Experiments find that LiNbO3 has a piezoelectric coefficient d22 of 20.7 pC/N.
Experiments find that LiTaO3 has a piezoelectric coefficient d22 of 6.4 pC/N.
Experiments find that LiNa3(CrO4)2(H2O)6 (magnitude, sign undetermined) has a piezoelectric coefficient d22 of 2.9 pC/N.
Experiments find that LiNbO3 has a piezoelectric coefficient d22 of 20.77 pC/N.
Experiments find that Ba3(B3O6)2 (β, 293 K) has a piezoelectric coefficient d22 of 2.3 pC/N.
Experiment gives Li2SO4(H2O)1 (monoclinic, 298 K) a piezoelectric coefficient d22 of -15 pC/N.
Experiments find that LiNbO3 (R3c) has a piezoelectric coefficient d22 of 21 pC/N.
Experiments find that LiNbO3 (trigonal) has a piezoelectric coefficient d22 of 20.8 pC/N.
Experiments find that LiNa3(MoO4)2(H2O)6 (magnitude, sign undetermined) has a piezoelectric coefficient d22 of 2.5 pC/N.
Experiments find that LiNbO3 has a piezoelectric coefficient d22 of 20.3 pC/N.
Experiment gives LiNa3(CrO4)2(H2O)6 (sign undetermined) a piezoelectric coefficient d22 of 2.9 pC/N.